Reported measurements

By experiment, one obtains for RbZnF3 a melting point of 730 °C.

Measurements on AuSn (congruent) yield a melting point of 425 °C.